## ZrB12 (Fm-3m, UB12 type)
Measured results
density: 3.7 g/cm³

## YAl2
Measured results
density: 3.9 g/cm³

## Eu3Fe5O12 (Ia-3d, garnet)
Measured results
density: 6.3 g/cm³

## H2O (ice I)
Measured results
density: 0.92 g/cm³

## Pb5SO8
Measured results
density: 8.2 g/cm³

## Pb(OH)NO3
Measured results
density: 5.9 g/cm³

## FeCl3 (molysite)
Measured results
density: 2.9 g/cm³

## Mg3Al2(SiO4)3 (Ia-3d, garnet, specific gravity calculated from unit cell)
Measured results
density: 3.6 g/cm³

## ThPb3 (Pm-3m, powder, L12, X-ray density)
Measured results
density: 12 g/cm³

## PbU2S5 (orthorhombic, calculated from X-ray cell)
Measured results
density: 7.8 g/cm³

## CdSe (300 K)
Measured results
density: 5.7 g/cm³

## CuTb3SnSe7 (hexagonal, calculated from lattice parameters)
Measured results
density: 7 g/cm³